As measured, UO3(H2O)2 (Pbca, schoepite) is found to have a density of 4.8 g/cm³. As measured, Na11.20Sn2SbS12 (tetragonal, calculated from X-ray cell, 200 K) is found to have a density of 2.557 g/cm³. Pb5Sb4S11 (P21/c, boulangerite, natural mineral) was studied experimentally, and its density equals 6.23 g/cm³. Al (dilute Al solid solution) was studied experimentally, and its density equals 2.7 g/cm³. As measured, Cr (film, 5.8 nm layer in multilayer) is found to have a density of 7.19 g/cm³. As measured, Ag2In2SiS6 (monoclinic, calculated from X-ray cell) is found to have a density of 4.443 g/cm³. As measured, MnS2 is found to have a density of 3.46 g/cm³. Ca3Al2(SiO4)3 (Ia-3d, grossular, natural green grossular) was studied experimentally, and its density equals 3.6 g/cm³. SiO2 (α-tridymite, high-temperature hexagonal form, 436 K) was studied experimentally, and its density equals 2.228 g/cm³. Cr (cubic, 298 K) was studied experimentally, and its density equals 7.2 g/cm³. BaMg2Sb2 (P-3m1, Al2CaSi2 type) was studied experimentally, and its density equals 4.47 g/cm³. Os (specific gravity relative to water at 4 C) was studied experimentally, and its density equals 22.56 g/cm³.